Measured properties

- Ca3(VO4)2 (R3c, at 579.07 nm, II, trigonal, along c, 295 K): refractive index (measured) 1.8704
- CaCuSi4O10 (P4/ncc, at 589 nm, cuprorivaite, along c): refractive index (measured) 1.591
- Fe3(OH)3(PO4)2(H2O)5 (at 589 nm, greatest principal value): refractive index (measured) 1.747
- As8Se92 (amorphous, infrared-transmitting glass): refractive index (measured) 2.48
- MnO (manganosite): refractive index (measured) 2.23
- AlO(OH) (at 589 nm, diaspore, natural, about 1.6% SiO2 and 1.4% Fe2O3, middle principal value): refractive index (measured) 1.718
- LiLuF4 (I41/a, at 1000 nm, along c): refractive index (measured) 1.49
- CdS (at 515 nm, along c): refractive index (measured) 2.726
- BiAsO4 (at 589 nm, rooseveltite, monazite type, middle principal value): refractive index (measured) 2.15
- ZnO (P63mc, at 589 nm, zincite, natural mineral, often Mn-bearing, along c): refractive index (measured) 2.029
- Al4Ta3O13(OH) (simpsonite, greatest principal value): refractive index (measured) 2.034
- LiNbO3 (at 1600 nm, grown from stoichiometric melt, Li/Nb = 1.000, along c, 293 K): refractive index (measured) 2.1361
- Mg1.575Fe5.425Si8O22(OH)2 (at 589 nm, cummingtonite, monoclinic, middle principal value): refractive index (measured) 1.684
- Ba0.7Sr0.3TiO3 (film, at 600 nm, sputtered on SiO2/Si, annealed at 500 C, less dense and crystalline): refractive index (measured) 2.025
- Tl2Mg(SO4)2(H2O)6 (at 589 nm, least principal value): refractive index (measured) 1.566
- Na2HPO4(H2O)12 (at 535 nm, middle principal value): refractive index (measured) 1.4389
- (NH4)4P2O7 (C2/c, at 589 nm, middle principal value): refractive index (measured) 1.52
- Mg3Si4O10(OH)2 (Cc, at 589 nm, talc, middle principal value): refractive index (measured) 1.58
- ThO2 (film, at 633 nm, 95.2 nm thick film): refractive index (measured) 1.808
- Mg(OH)2 (P-3m1, at 589 nm, brucite, in the basal plane): refractive index (measured) 1.56
- KBr (at 8700 nm): refractive index (measured) 1.529
- Mg0.3Fe0.7SiO3 (at 589 nm, clinoenstatite-clinoferrosilite clinopyroxene, synthetic, greatest principal value): refractive index (measured) 1.752
- LiNbO3 (at 577 nm, doped 0.34 at% Nd, 2.56 mol% MgO, in the basal plane): refractive index (measured) 2.3012
- VOSO4(H2O)5 (at 589 nm, minasragrite, biaxial crystal): refractive index (measured) 1.536